Experimental results

Experiment gives Er3Al5O12 (Ia-3d, garnet) a unit cell of a = 11.993 Å. Experiment gives MnH(SeO3)(Se2O5) a unit cell of a = 7.451 Å, b = 12.583 Å, c = 7.575 Å. Experiment gives Be (P63/mmc, α, hcp (A3)) a unit cell of a = 2.29 Å, c = 3.61 Å. Experiments find that Cs3Nb2Cl9 (hexagonal, K3W2Cl9-related) has a unit cell of a = 7.36 Å, c = 17.45 Å. Experiment gives La2O3 (P-3m1, hexagonal) a unit cell of a = 3.94 Å, c = 6.13 Å. Experiment gives NH4I (Pm-3m, CsCl type, low-temperature phase, 256 K) a unit cell of a = 4.37 Å. Experiments find that Ca3N2 (Ia-3, cubic D5_3) has a unit cell of a = 11.38 Å. Experiment gives FeO(OH) (orthorhombic, from fit to thermal expansion data, at 0 C, 273 K) a unit cell of a = 4.574 Å, b = 9.953 Å, c = 3.02 Å. Experiment gives Tl2Ba2Ca2Cu3O10 (I4/mmm, some Tl/Ca site mixing) a unit cell of a = 3.85 Å, c = 35.88 Å. Experiments find that YSe (Fm-3m, rock-salt) has a unit cell of a = 5.703 Å. Experiments find that NH4N3 (orthorhombic, F5_8) has a unit cell of a = 8.936 Å, b = 3.803 Å, c = 8.663 Å. Experiment gives NaCaAl6(PO4)4(OH)9(H2O)3 (P41212, millisite) a unit cell of a = 7 Å, c = 19.07 Å. Experiment gives Ni2MnGa (tetragonal martensite) a unit cell of a = 5.9 Å. Experiments find that (Fe2As2)(Ca6(Al0.33Ti0.67)4O11) (polycrystal, nominal composition) has a unit cell of a = 3.815 Å. Experiments find that Ba2Ga5As5 (200 K) has a unit cell of a = 16.729 Å, b = 4.104 Å, c = 17.214 Å. Experiment gives SiLi5N3 (E9_d) a unit cell of a = 9.436 Å. Experiments find that Mo2N (β, L'6) has a unit cell of a = 4.19 Å, c = 4.03 Å. Experiments find that YVO4 has a unit cell of a = 7.12 Å, c = 6.29 Å. Experiments find that CaSO4(H2O)2 (gypsum, I2/a setting) has a unit cell of a = 5.67 Å, b = 15.201 Å, c = 6.533 Å. Experiment gives PuB (cubic) a unit cell of a = 4.918 Å. Experiment gives Ca5(PO4)3(OH) (hydroxyapatite) a unit cell of a = 9.416 Å. Experiments find that Ir2P (anti-CaF2 type) has a unit cell of a = 5.543 Å. Experiments find that CuBiSe2 (Fm-3m, disordered NaCl type) has a unit cell of a = 5.69 Å. Experiments find that MnAl2O4 (Fd-3m, galaxite (spinel)) has a unit cell of a = 8.27 Å.